Measured properties

Researchers measured SiC (P63mc, wurtzite, listed c/a implies six-layer (6H) cell) and found that its thermal conductivity is 4.9 W/(cm K). Researchers measured W (residual resistivity ratio 100, 300 K) and found that its thermal conductivity is 1.74 W/(cm K). Researchers measured Al2O3 (R-3c, ceramic, α, 99.9% pure, 3.96 g/cm3, grain size 1-6 um, 373 K) and found that its thermal conductivity is 0.27 W/(cm K). When CaTiO3 (407.4 K) is measured, the thermal conductivity is 0.0336 W/(cm K). When InAs (polycrystal, 300 K) is measured, the thermal conductivity is 0.25 W/(cm K). When Re (P63/mmc, hcp, 298 K) is measured, the thermal conductivity is 0.48 W/(cm K). Researchers measured GaSb (cubic, 300 K) and found that its thermal conductivity is 0.33 W/(cm K). Researchers measured Cu (purity at least 99.9%, 3 K) and found that its thermal conductivity is 85.5 W/(cm K). When C (film, diamond, freestanding CVD film, approximate, 373 to 403 K) is measured, the thermal conductivity is 10 W/(cm K). When BeO (1000 K) is measured, the thermal conductivity is 0.49 W/(cm K). When CoSi2 (polycrystal, 623 K) is measured, the thermal conductivity is 0.51 W/(cm K). When ZnSe (298 K) is measured, the thermal conductivity is 0.19 W/(cm K). Researchers measured CdS (P63mc, wurtzite, along c) and found that its thermal conductivity is 0.2 W/(cm K). Researchers measured Cu (99.999+% pure, recommended value, 80 K) and found that its thermal conductivity is 5.7 W/(cm K). Researchers measured U (orthorhombic, 670 K) and found that its thermal conductivity is 0.35 W/(cm K). When AlN (hexagonal, 1800 K) is measured, the thermal conductivity is 0.24 W/(cm K). When Bi2Te3 (along c, 298 K) is measured, the thermal conductivity is 0.007 W/(cm K). Researchers measured Si (film, polycrystalline, n+ doped, resistivity 1.58 mohm cm, 300 K) and found that its thermal conductivity is 0.16 W/(cm K). When ZnS (cubic, 300 K) is measured, the thermal conductivity is 0.27 W/(cm K). Researchers measured Ge (typical value, high purity, 100 K) and found that its thermal conductivity is 2.32 W/(cm K). Researchers measured GaAs and found that its thermal conductivity is 0.455 W/(cm K). Researchers measured C (Fd-3m, diamond, natural type IIa, averaged literature data, 100 K) and found that its thermal conductivity is 116.7 W/(cm K). When Pt (99.999% pure, recommended value, 80 K) is measured, the thermal conductivity is 0.84 W/(cm K). Researchers measured La2Be2O5 (along b) and found that its thermal conductivity is 0.047 W/(cm K). Researchers measured Ge (p-type, about 1e14 cm-3 acceptors, 4 K) and found that its thermal conductivity is 8 W/(cm K). Researchers measured Cr (1400 K) and found that its thermal conductivity is 0.588 W/(cm K). When InSb (F-43m, zincblende, 77 K) is measured, the thermal conductivity is 1 W/(cm K). Researchers measured S (polycrystal, rhombic (α), 350 K) and found that its thermal conductivity is 0.00242 W/(cm K). Researchers measured Fe (273 K) and found that its thermal conductivity is 0.87 W/(cm K). When BeO (922 K) is measured, the thermal conductivity is 0.557 W/(cm K). When Zr (purity at least 99.9%, 8 K) is measured, the thermal conductivity is 0.837 W/(cm K). When Pb (at least 99.9% pure, 14 K) is measured, the thermal conductivity is 0.94 W/(cm K).